{"formula": "U (orthorhombic, 298 K)", "source": "measured", "unit cell": "a = 2.858 Å, c = 4.955 Å"}
{"formula": "SmFe11TiH1.2 (I4/mmm, ThMn12 type)", "source": "measured", "unit cell": "a = 8.55 Å, c = 4.8 Å"}
{"formula": "Tl2Pt4S6 (hexagonal)", "source": "measured", "unit cell": "a = 12.26 Å, c = 17.58 Å"}
{"formula": "SiO2 (coesite)", "source": "measured", "unit cell": "a = 7.16 Å, b = 12.39 Å, c = 7.16 Å"}
{"formula": "Mg3Bi2 (P-3m1, La2O3 type, low-temperature alpha form)", "source": "measured", "unit cell": "a = 4.675 Å, c = 7.416 Å"}
{"formula": "Na3PO4(H2O)12 (P3c1)", "source": "measured", "unit cell": "c = 12.66 Å"}
{"formula": "GdB6 (Pm-3m, CaB6 type)", "source": "measured", "unit cell": "a = 4.109 Å"}
{"formula": "UAl2 (Fd-3m, MgCu2 type, argon-arc melted, remelted and homogenized)", "source": "measured", "unit cell": "a = 7.763 Å"}
{"formula": "Cs3P11 (Fm-3m, plastic, cF56, 293 K)", "source": "measured", "unit cell": "a = 11.95 Å"}
{"formula": "Ca9Al(PO4)7 (trigonal)", "source": "measured", "unit cell": "c = 37.253 Å"}
{"formula": "NbN (fcc)", "source": "measured", "unit cell": "a = 4.392 Å"}
{"formula": "SnMo6S7 (cubic, reported as cubic; related compounds are rhombohedral)", "source": "measured", "unit cell": "a = 6.53 Å"}
{"formula": "Rb2KC60 (fcc, sample No. 2, nominal composition)", "source": "measured", "unit cell": "a = 14.364 Å"}
{"formula": "Co0.84Ni0.16As (P63/mmc, langisite)", "source": "measured", "unit cell": "a = 3.538 Å, c = 5.127 Å"}
{"formula": "Na0.44Bi0.44Ca0.12Ti0.88Hf0.12O3 (R3c, ceramic, rhombohedral perovskite R3c, nominal composition, coexisting with P4bm phase, 298 K)", "source": "measured", "unit cell": "a = 5.495 Å, c = 13.502 Å"}
{"formula": "GdInO3 (P63cm, hexagonal)", "source": "measured", "unit cell": "a = 6.33 Å, c = 12.334 Å"}
{"formula": "Mo2C (hexagonal, slightly C-poor, Mo2C0.97; average of several fragments)", "source": "measured", "unit cell": "a = 3.01 Å, c = 4.727 Å"}
{"formula": "MgCu2 (Fd-3m, C15)", "source": "measured", "unit cell": "a = 7.08 Å"}
{"formula": "BaBAsO5", "source": "measured", "unit cell": "a = 7.291 Å"}
{"formula": "Tl1.1Ba2Ca1.8Cu3.0O9.7 (tetragonal)", "source": "measured", "unit cell": "a = 3.843 Å, c = 15.871 Å"}
{"formula": "Cd0.5Pb9.5(PO4)6(OH)2 (P63/m, apatite)", "source": "measured", "unit cell": "a = 9.861 Å, c = 7.36 Å"}
{"formula": "CoReO4 (rutile derivative)", "source": "measured", "unit cell": "a = 6.51 Å, b = 6.74 Å, c = 2.89 Å"}
{"formula": "BaFe2Al2(PO4)3(OH)3 (kulanite)", "source": "measured", "unit cell": "a = 9.014 Å, b = 12.074 Å, c = 4.926 Å"}
{"formula": "NaMn2(Si3BO9)(OH)2(H2O)2 (nolzeite, along a)", "source": "measured", "unit cell": "a = 6.894 Å"}